Laboratory data

Se (P3121, hexagonal) | lab-measured | density 4.84 g/cm³